Researchers measured OsO2 (P42/mnm, rutile, metal-metal distance along rutile chain, for Os-Os) and found that its bond length is 3.184 Å.
When NaV2O5 (V2-O4 bond, for V-O) is measured, the bond length is 2.02 Å.
Researchers measured NbS2Cl2 (monoclinic, to S2 site, for Nb-S) and found that its bond length is 2.51 Å.
When Li12Si7 (Pnma, for Si-Si) is measured, the bond length is 2.359 Å.